Q: What superconducting temperature has been measured for Nb0.53Ti0.18Zr0.29 (after anneal)?
A: 9 K.

Task: give the experimental result for CMo0.5Ta0.5 (Fm-3m, B1).
Answer: superconducting temperature 7.7 K

Q: What superconducting temperature has been measured for Ta (Im-3m, bcc, W type)?
A: 4.5 K.

Q: What superconducting temperature has been measured for C8K (stage 1 graphite intercalation compound, approximate value)?
A: 0.15 K.

Task: give the experimental result for GdMo6Se8 (R-3, Chevrel phase, rhombohedral).
Answer: superconducting temperature 5.4 K

Q: What superconducting temperature has been measured for Mo2Tc3 (Pm-3n, A15)?
A: 14 K.

Task: give the experimental result for Ti0.775V0.225.
Answer: superconducting temperature 4.7 K

Q: What superconducting temperature has been measured for La2CuO4.055 (approximate; oxygen-rich phase of phase-separated crystal)?
A: 31 K.

Q: What superconducting temperature has been measured for TlBa2CuO5 (Tl1201, oxygen-deficient)?
A: 10 K.

Task: give the experimental result for CHf0.25Mo0.75.
Answer: superconducting temperature 6 K

Q: What superconducting temperature has been measured for YBa2Cu3O7 (ceramic, orthorhombic, resistive onset, not midpoint)?
A: 93 K.

Q: What superconducting temperature has been measured for Ta3Pb (Pm-3n, A15)?
A: 17 K.

Task: give the experimental result for Mo23Re77 (χ, annealed at 1800 C for 100 h).
Answer: superconducting temperature 9.2 K

Task: give the experimental result for HgMg (Pm-3m, B2, CsCl type).
Answer: superconducting temperature 1.4 K

Task: give the experimental result for PdBi2 (I4/mmm, β).
Answer: superconducting temperature 5.1 K

Q: What superconducting temperature has been measured for Mo2N?
A: 5 K.